Reported measurements

According to lab measurements, La0.98Sr0.02F2.98 (film, DC conductivity, from ln(sigma T) vs 1/T, for F, 300 to 570 K) has an activation energy of ionic conduction of 515 meV.